Reported measurements

compound & method & transition pressure [GPa] \\
\hline
NH4HSO4 (between modifications I and II, 353 K) & experiment & 0.1491 \\
Rb (Fm-3m, fcc, to Rb III (unidentified structure), 298 K) & experiment & 14 \\
CdAl2S4 (I-4, defect chalcopyrite, to disordered NaCl type, on compression) & experiment & 14.4 \\
AlSb (Cmcm, to uncharacterised structure, on pressure increase, 298 K) & experiment & 42 \\
NaClO3 (between phases I and II, 343 K) & experiment & 1.4906 \\
Fe3O4 (Fd-3m, magnetite, inverse spinel, to h-Fe3O4 (Pbcm), sluggish) & experiment & 21.8 \\
CaMg0.6Fe0.4(CO3)2 (R-3, dolomite, to dolomite II (triclinic P-1, Z = 4)) & experiment & 17 \\
Sr (Cc, Sr IV, to Sr V (incommensurate host-guest), approximate) & experiment & 46 \\
Se (monoclinic, metallization) & experiment & 23 \\
Fe2SiO4 (olivine, to spinel, 900 K) & experiment & 3.8 \\
Cd3P2 (powder) & experiment & 4 \\
CsNO3 (between modifications I and II, 480.3 K) & experiment & 0.5884 \\
ZrW2O8 (cubic, to orthorhombic) & experiment & 0.21 \\
AlSb (ZnS type, to NaCl or NiAs type (coordination 4 to 6)) & experiment & 5.3 \\
BiFeO3 (intermediate orthorhombic, to orthorhombic Pnma, 298 K) & experiment & 11 \\
ZnTe (ZnTe-II, to second high-pressure phase (metallic), increasing pressure, 300 K) & experiment & 12 \\
Fe2O3 (γ, to α (hematite), bulk material) & experiment & 35 \\
Ca2MgSi2O7 (åkermanite, incommensurate, to normal (commensurate) phase, approximate) & experiment & 1.8 \\
AgNO3 (between modifications I and II, 425 K) & experiment & 0.09807 \\
KCl (approximate, calibration point) & experiment & 2 \\
Tm (hR24-Pr, to mC4-Ce type, 298 K) & experiment & 124 \\
ZnS (to conducting phase, 1970 fixed-point pressure scale) & experiment & 15 \\
BaSe (Fm-3m, NaCl type, to CsCl type (coordination 6 to 8)) & experiment & 6 \\
Mg2SiO4 (olivine, to spinel structure, 1173 K) & experiment & 17 \\